formula	linear thermal expansion coefficient (experimental) [10⁻⁶/K]
U (α (orthorhombic), along [010], 298 to 923 K)	-9.3
Au (600 K)	15.5
In (average over axes, 400 K)	39.9
AlN (ceramic, >99.8% purity)	4.4
ZrC (ceramic, mean up to this temperature)	6.6
Mg (P63/mmc, hcp, 293 to 773 K)	29.9
SiO2 (amorphous, 293 to 373 K)	0.535
Ti3SiC2 (hexagonal, anisotropy neglected)	9.1
NiTe (100 K)	7.5
SnO2 (P42/mnm, rutile, in the basal plane)	4
Fe2B (approximate, from lattice parameters, boride layer, along c)	7
CrB (1273 to 2273 K)	12.6
MgAl2O4 (Fd-3m, ceramic, spinel, mean up to 200 C)	7
CsI (Tl-doped)	54
Sn (white, along c, 400 K)	37
Co (hexagonal, in the basal plane, 293 to 768 K)	12.9